compound	ferroelectric Curie temperature (experimental) [K]
(NH4)2(SO4)0.78(BeF4)0.22	180
Ba2.08Li0.84Nb5O15 (tungsten bronze)	896